- Si3N4 (ceramic, β, hot-pressed at 1800 C, glassy grain boundary phase): Young's modulus (lab-measured) 314 GPa
- Si: Young's modulus (lab-measured) 166 GPa